- ZnO (deep acceptor, Zn site, large lattice relaxation, for Na): defect level above the valence band (experimental) 600 meV
- Ge (neutral double acceptor, for Zn): defect level above the valence band (experimental) 33 meV
- CuInSe2 (acceptor, from free-to-bound line with gap 1.058 eV, for Cu vacancy): defect level above the valence band (experimental) 57 meV
- GaAs (acceptor on Ga site, low concentration, for Be): defect level above the valence band (experimental) 28 meV